formula, source, thermal conductivity [W/(m K)]
"HfC (Fm-3m, NaCl type)", measured, 22.2
"TiO2 (P42/mnm, rutile, along a, 422 K)", measured, 5.54
"Si3N4 (ceramic, commercial dense grade N400, 373 K)", measured, 17
Cu (1089 K), measured, 346
CaF2 (354 K), measured, 8
Ag (fcc), measured, 427
Al2O3 (873 K), measured, 9.3
"PbTe (cubic, 500 K)", measured, 1.8
"NaF (crystal 607167J, 13 K)", measured, 10200
"HgTe (p-type, 1e18-1e19 cm-3 acceptors, 150 K)", measured, 5
MnB, measured, 7.74
"Bi2Te3 (p-type, typical value, 298 K)", measured, 2.06
"Ge (1e+19 carriers per cm³, p-type, Ga-doped, 77 K)", measured, 200
"Ti2AlN (lattice part, sample a, higher residual resistivity ratio, 298 K)", measured, 31
Mo (473 K), measured, 125
"Y2O3 (ceramic, approximate typical value, dense, fine-grained, 1273 K)", measured, 3
"MgAl2O4 (ceramic, spinel, 3-10% porosity, 373 K)", measured, 14
"LiF (natural isotopic composition, 7.4% 6Li, 80 K)", measured, 127
BeO (1000 K), measured, 47.1
"Ga2O3 (β, undoped and Mg-doped, floating-zone grown, along [100])", measured, 13
W (373 K), measured, 150.6
"SiO2 (amorphous, 673 K)", measured, 1.88
"Zn0.5Mg0.5Ga2O4 (Fd-3m, spinel, 298 K)", measured, 10.34
Cd (293 K), measured, 91
"CaO (ceramic, 8.75% porosity, 500 K)", measured, 10
W (293 K), measured, 169
KGd(WO4)2 (undoped), measured, 3.8
UO2 (1673 K), measured, 2.3
"LuAlO3 (Pnma, perovskite, undoped, approximate average of literature data, 298 K)", measured, 11
"InSb (F-43m, zincblende, 298 K)", measured, 17
"SiC (ceramic, sintered)", measured, 40
Ge (300 K), measured, 64